Values from experiment

As measured, Cu3Al2 (δ) is found to have a resistivity of 13.4 μΩ cm. Cu (99.9% purity, 293 K) was studied experimentally, and its resistivity equals 1.7 μΩ cm. As measured, HfN (300 K) is found to have a resistivity of 32 μΩ cm. Sn (I41/amd, white tin, in the basal plane, 273 K) was studied experimentally, and its resistivity equals 9.09 μΩ cm. Bi (residual resistivity subtracted, 80 K) was studied experimentally, and its resistivity equals 30 μΩ cm. Co (bulk, 293 K) was studied experimentally, and its resistivity equals 7.7 μΩ cm. Lu (at standard temperature, along c) was studied experimentally, and its resistivity equals 34 μΩ cm. CoSi2 (film, epitaxial (100) layer on Si(100), high residual resistivity) was studied experimentally, and its resistivity equals 17.3 μΩ cm. As measured, Fe (commercial purity, 99.95% Fe) is found to have a resistivity of 10 μΩ cm. As measured, Fe50Ni50 is found to have a resistivity of 45 μΩ cm. Np (polycrystal, 811.2 K) was studied experimentally, and its resistivity equals 121.3 μΩ cm. As measured, IrO2 (298 K) is found to have a resistivity of 30 μΩ cm. Mg (in the basal plane, 298 K) was studied experimentally, and its resistivity equals 4.22 μΩ cm. As measured, ZrB2 (P6/mmm, AlB2 type) is found to have a resistivity of 10 μΩ cm. C (graphite, conductivity, highly perfect pyrolytic graphite, in the basal plane, 298 K) was studied experimentally, and its resistivity equals 59.9 μΩ cm. As measured, Mo0.946Re0.054 (1173 K) is found to have a resistivity of 41.9 μΩ cm. Au (298 K) was studied experimentally, and its resistivity equals 2.38 μΩ cm. Hg (solid, 170 K) was studied experimentally, and its resistivity equals 15.04 μΩ cm. As measured, Al (commercially pure, 293 K) is found to have a resistivity of 2.828 μΩ cm. As measured, Sc (α, 298 K) is found to have a resistivity of 55 μΩ cm. As measured, Pu (ideal, residual resistivity subtracted, 295 K) is found to have a resistivity of 143 μΩ cm. Mg (heading says room temperature, text says near 0 C, along c) was studied experimentally, and its resistivity equals 3.5 μΩ cm. As measured, Zr (wire, 293 K) is found to have a resistivity of 40 μΩ cm. As measured, Al is found to have a resistivity of 2.87 μΩ cm. Cu (phonon part only, residual resistivity subtracted, 298 K) was studied experimentally, and its resistivity equals 1.55 μΩ cm. Cu (conductor metal, 293 K) was studied experimentally, and its resistivity equals 1.724 μΩ cm. As measured, CoSi2 (film, co-sputtered, sintered at 900 C) is found to have a resistivity of 25 μΩ cm. As measured, Cu (99.9% Cu) is found to have a resistivity of 1.71 μΩ cm. Cu0.2562Au0.7438 (350 K) was studied experimentally, and its resistivity equals 11.31 μΩ cm. Cu (annealed copper standard (IACS), 293 K) was studied experimentally, and its resistivity equals 1.72 μΩ cm. As measured, Au (film, electrodeposited, lowest reported) is found to have a resistivity of 2.13 μΩ cm. As measured, Cu0.756Ni0.244 (fcc, nominal composition, guide value) is found to have a resistivity of 30 μΩ cm.